Reported measurements

LaFePO by measurement -> superconducting temperature 4 K